Reported measurements

In the laboratory, Mg(OH)2 (at 589 nm, brucite, along c) shows a refractive index of 1.585. According to lab measurements, SiO2 (amorphous, film, at 546.1 nm, thermally grown oxide) has a refractive index of 1.46. According to lab measurements, ZnBr2 (at 589 nm, greatest principal value) has a refractive index of 1.842. In the laboratory, Al2SiO5 (at 589 nm, kyanite, greatest principal value) shows a refractive index of 1.729.